Experimental results

## MgS (298 K)
Measured results
standard entropy: 12.03 cal/(mol K)

## CaAl2(Al2Si2O10)(OH)2 (margarite, 298 K)
Measured results
standard entropy: 63.8 cal/(mol K)

## Bi2Te3 (rhombohedral, 298 K)
Measured results
standard entropy: 62.4 cal/(mol K)

## NaNO3
Measured results
standard entropy: 28.8 cal/(mol K)

## C (Fd-3m, diamond, 298 K)
Measured results
standard entropy: 0.5829 cal/(mol K)

## ReCl3 (298 K)
Measured results
standard entropy: 29.6 cal/(mol K)

## RbI (298 K)
Measured results
standard entropy: 28.21 cal/(mol K)

## AlO(OH) (Pnma, diaspore, 298.15 K)
Measured results
standard entropy: 8.43 cal/(mol K)

## CrN
Measured results
standard entropy: 9.01 cal/(mol K)

## CuFe2O4 (298 K)
Measured results
standard entropy: 35.076 cal/(mol K)

## PbO (red, tetragonal, 298 K)
Measured results
standard entropy: 15.85 cal/(mol K)

## Mg2SiO4 (Pnma, forsterite, 298 K)
Measured results
standard entropy: 22.75 cal/(mol K)

## WO3 (298 K)
Measured results
standard entropy: 18.3 cal/(mol K)

## Au (Fm-3m, fcc)
Measured results
standard entropy: 11.32 cal/(mol K)

## UO2.33 (α, 298 K)
Measured results
standard entropy: 19.73 cal/(mol K)

## PdCl2 (298 K)
Measured results
standard entropy: 25 cal/(mol K)